Experiments find that NaZr2(PO4)3 (R3, R3 high-pressure phase, second transition) has a transition pressure of 6.6 GPa.
Experiment gives UMn2 (Fd-3m, MgCu2 type, to orthorhombic structure, 298 K) a transition pressure of 3 GPa.
Experiments find that Sr (Sr-IV, to Ba-IV type structure, 298 K) has a transition pressure of 46 GPa.
Experiments find that Bi (under shock, approximate) has a transition pressure of 2.5 GPa.
Experiment gives SiO2 (P42/mnm, stishovite, to CaCl2 structure, approximate) a transition pressure of 50 GPa.
Experiments find that Ho2O3 (Ia-3, C-type, to B-type monoclinic, on compression) has a transition pressure of 9.5 GPa.
Experiment gives CsMnO4 (between modifications II and III, 473 K) a transition pressure of 3.6677 GPa.
Experiment gives KHSO4 (between modifications III and IV, 370.7 K) a transition pressure of 0.3923 GPa.
Experiments find that KI has a transition pressure of 1.7848 GPa.
Experiments find that Yb (h (hexagonal close-packed), to c (cubic close-packed)) has a transition pressure of 53 GPa.
Experiments find that SmH3 (hexagonal, onset, approximate, to structure with cubic close-packed metal atoms, 298 K) has a transition pressure of 2 GPa.
Experiment gives InN (ZnS type, to NaCl or NiAs type (coordination 4 to 6)) a transition pressure of 12 GPa.
Experiment gives (V0.96Cr0.04)2O3 (paramagnetic semiconductor, to metallic phase, 298 K) a transition pressure of 1 GPa.
Experiment gives LaSe (Fm-3m, NaCl type, to CsCl type (coordination 6 to 8)) a transition pressure of 19 GPa.
Experiments find that Y (P63/mmc, dhcp, to fcc, approximate, on compression, 298 K) has a transition pressure of 39 GPa.
Experiments find that Co2SiO4 (olivine, to spinel (first formed), approximate, 1273 K) has a transition pressure of 7 GPa.
Experiment gives BaF2 (β, to α) a transition pressure of 2.5 GPa.
Experiment gives Si (Fd-3m, diamond, to beta-Sn structure) a transition pressure of 12 GPa.
Experiments find that TiO2 (P42/mnm, rutile, to high-pressure phase, under shock loading, single shot, along [001]) has a transition pressure of 34.1 GPa.
Experiment gives FeCO3 (high-spin to low-spin Fe2+ transition, onset, helium pressure medium, 300 K) a transition pressure of 40.4 GPa.
Experiments find that GaAs (F-43m, zincblende, to orthorhombic structure, approximate, 300 K) has a transition pressure of 17 GPa.
Experiments find that UAs2 (to PbCl2 type, coordination 9) has a transition pressure of 15 GPa.
Experiments find that InSb (Immm, to uncharacterised intermediate phase, on pressure increase, approximate, 298 K) has a transition pressure of 17 GPa.
Experiments find that HgBr2 (III, to IV, 273 K) has a transition pressure of 3.8442 GPa.
Experiment gives NiF2 (P42/mnm, rutile type, to CaF2 type) a transition pressure of 8.5 GPa.
Experiment gives Fe (Im-3m, α, to ε, onset on increasing pressure, 543 K) a transition pressure of 8.7 GPa.
Experiment gives Y3Fe5O12 (polycrystal, garnet, to amorphous, irreversible) a transition pressure of 48 GPa.
Experiments find that Ti (P63/mmc, α (hcp), to hexagonal ω phase, 300 K) has a transition pressure of 5 GPa.
Experiments find that Cs2CuCl4 (approximate, to unspecified high-pressure phase) has a transition pressure of 4 GPa.
Experiments find that GdH3 (hexagonal (hcp metal sublattice), to fcc metal sublattice) has a transition pressure of 5 GPa.
Experiment gives Bi2O3 (β, after isostructural transition, onset of amorphization, methanol-ethanol medium) a transition pressure of 12 GPa.
Experiment gives NH4HSO4 (I, to phase II, 393 K) a transition pressure of 0.1775 GPa.